Measured properties

composition & method & Curie temperature [K] \\
\hline
MnSi & experiment & 29.5 \\
La0.52Dy0.15Pb0.33MnO3 & experiment & 190 \\
La0.45Pr0.05Ca0.5MnO3 (polycrystal) & experiment & 235 \\
Sm0.9Dy1.5Y0.6Fe4.1Ga0.9O12 & experiment & 330 \\
Mn3O4 (approximate, from heat capacity anomaly) & experiment & 43 \\
Co2ZrAl & experiment & 185 \\
Tb (ferromagnetic to helical) & experiment & 219 \\
Sc0.756In0.244 & experiment & 6.3 \\
La(Fe0.88Si0.12)13 (Fm-3c, NaZn13 type) & experiment & 198 \\
Ni (Fm-3m, fcc) & experiment & 632 \\
La2MnNiO6 (B-site ordered perovskite) & experiment & 280 \\
Mn3AlN & experiment & 818 \\
FeCr2S4 (Fd-3m, spinel) & experiment & 177 \\
CoCr0.4Ga0.6 (quenched) & experiment & 442 \\
Fe (cubic) & experiment & 1043 \\
BaZnFe17O27 (W-type hexaferrite) & experiment & 700 \\